Measured properties

| composition | piezoelectric coefficient d31 [pC/N], measured |
|---|---|
| BaTiO3 (P4mm, tetragonal, [111]-poled engineered domains, 40 um domain size, along [111]) | -97.8 |
| BaTiO3 (P4mm, tetragonal) | -35 |
| Pb0.99Mo0.01Zr0.57Ti0.42O3 (ceramic, sintered in oxygen, poled at 4 MV/m) | -52 |
| ZnO (representative bulk value) | -5 |
| LiTaO3 (corundum, 298 K) | -3 |
| Ba0.917Ca0.083TiO3 (ceramic, poled, low signal, 298 K) | -58 |
| K0.5Na0.5NbO3 (ceramic, 298 K) | -32 |
| BaTiO3 (tetragonal, effective value, [111]c poled multidomain crystal, domain size over 40 um, incompletely poled, 298 K) | -97.8 |
| Ba0.9Pb0.1TiO3 (ceramic, poled) | -23 |
| LiNbO3 (trigonal (3m)) | -1 |
| K0.5Na0.5NbO3 (ceramic, orthorhombic, sintered at 1080 C) | -30 |
| Hf0.962Si0.038O2 (film, effective, converse effect) | -11.5 |